Reported measurements

TiO (α, monoclinic, theoretical density) | lab-measured | density 4.93 g/cm³
BiBr3 (298 K) | lab-measured | density 5.7 g/cm³
HgS (α (cinnabar)) | lab-measured | density 8.05 g/cm³
Pb9Sb22S42 (P63, zinkenite, calculated from cell and formula) | lab-measured | density 5.34 g/cm³
HoB2 (hexagonal, theoretical density) | lab-measured | density 8.72 g/cm³
PbSe (673 K) | lab-measured | density 7.9 g/cm³
Fe4(Fe(CN)6)3 | lab-measured | density 1.8 g/cm³
MgAs4 (P41212) | lab-measured | density 4.62 g/cm³
PrB4 | lab-measured | density 5.739 g/cm³
Mg (given as specific gravity) | lab-measured | density 1.738 g/cm³
RbHg(SCN)3 (monoclinic, calculated from X-ray cell) | lab-measured | density 3.2 g/cm³
UB4 (tetragonal) | lab-measured | density 9.32 g/cm³
Se | lab-measured | density 4.85 g/cm³
Au (given as specific gravity, 293 K) | lab-measured | density 19.3 g/cm³
Sr2RuO4 (I4/mmm, K2NiF4 type) | lab-measured | density 5.911 g/cm³
Ba4Pr7(Si12N23O)(BN3) (calculated from X-ray cell) | lab-measured | density 5.299 g/cm³
KCl0.5Br0.5 (approximate, 290 K) | lab-measured | density 2.386 g/cm³
Cu7GeS5I (cubic, calculated from X-ray cell) | lab-measured | density 5.314 g/cm³
NaCa5Zr4Si16O40(OH)11(H2O)8 (loudounite) | lab-measured | density 2.48 g/cm³
Au (solid at melting point, 1337.33 K) | lab-measured | density 18.23 g/cm³
MgAlBO4 (sinhalite) | lab-measured | density 3.49 g/cm³
SiO2 (P41212, cristobalite, X-ray density, phase in fly ash sintered at 1200 C) | lab-measured | density 2.26 g/cm³
Rb (initial density of shock-test sample) | lab-measured | density 1.53 g/cm³
Cu2P2O7 (C2/c) | lab-measured | density 4.15 g/cm³